Laboratory data

composition & method & electron mobility [cm²/(V s)] \\
\hline
ZnO (film, 8.4e+18 carriers per cm³, n-type, N-doped (0.2% NH3 flow), annealed in N2 at 800 C, Hall) & experiment & 11.81 \\
CdTe (n-type, annealed in molten Zn or Cd, Hall, 80 K) & experiment & 6000 \\
Al0.33Ga0.67As (film, MBE, Si-doped, approximate, Hall, 100 K) & experiment & 62 \\
SiC (3C, maximum, 300 K) & experiment & 900 \\
Ga0.47In0.53As (film, 1.6e+15 carriers per cm³, epilayer on InP, MOVPE in nitrogen carrier gas, 77 K) & experiment & 99000 \\
InP (n-type, doped, 295 K) & experiment & 4200 \\
PbSe (maximum value, Hall, 77 K) & experiment & 16500 \\
InP (1e+17 carriers per cm³, n-type, 290 K) & experiment & 3400 \\